According to lab measurements, LuCoO3 (orthorhombic) has a unit cell of a = 5.065 Å, b = 5.418 Å, c = 7.29 Å. According to lab measurements, SrThF6 (D0_6) has a unit cell of a = 4.14 Å, c = 7.34 Å. According to lab measurements, Rb2BeC60 (fcc, nominal composition, RbCl by-product present) has a unit cell of a = 14.447 Å. In the laboratory, TaSi2 (P6222, CrSi2 type) shows a unit cell of a = 4.778 Å, c = 6.558 Å. According to lab measurements, CsTaO3 (monoclinic) has a unit cell of a = 12.9 Å, b = 7.51 Å, c = 14.81 Å. According to lab measurements, WSe2 has a unit cell of a = 3.28 Å. According to lab measurements, Na1.7Ti6O11 (P42/mnm) has a unit cell of a = 11.746 Å, c = 2.987 Å. According to lab measurements, Os2Si3 (Ru2Si3 type, orthorhombic, 300 K) has a unit cell of a = 11.124 Å, b = 8.932 Å, c = 5.57 Å. In the laboratory, (Mg0.1Fe0.9)2SiO4 (Fd-3m, spinel, synthesised at high pressure) shows a unit cell of a = 8.218 Å. According to lab measurements, NaNO2 has a unit cell of a = 5.384 Å, b = 5.563 Å, c = 3.569 Å. In the laboratory, RuPS (arsenopyrite type, 298 K) shows a unit cell of b = 5.766 Å. According to lab measurements, Nb0.495Zr0.5 (Im-3m, β (bcc)) has a unit cell of a = 3.45 Å. In the laboratory, RbZn(HSeO3)2Cl shows a unit cell of a = 6.479 Å, b = 6.11 Å, c = 10.741 Å. In the laboratory, Nd2TeO6 (hexagonal) shows a unit cell of a = 10.77 Å, c = 10.18 Å. According to lab measurements, NaAlSiO4 (high nepheline, orthorhombic) has a unit cell of a = 10.2 Å, b = 17.6 Å, c = 8.5 Å. According to lab measurements, Sm3S2Cl(SiS4) (orthorhombic) has a unit cell of a = 12.3 Å, b = 10.29 Å, c = 16.061 Å.